Experimental results

Na0.42Bi0.42Ca0.16Ti0.84Hf0.16O3 (ceramic, critical field in P-E loops at 20 Hz, mixed R3c and P4bm, nominal composition) | measured | breakdown field 120 kV/cm